## Pu (standard enthalpy of atomisation)
Experimental results
cohesive energy: 364.4 kJ/mol

## Mo (standard enthalpy of atomisation)
Experimental results
cohesive energy: 659 kJ/mol

## Sb (heat of atomisation)
Experimental results
cohesive energy: 262 kJ/mol

## Ti (atomization enthalpy at 0 K, 0 K)
Experimental results
cohesive energy: 467 kJ/mol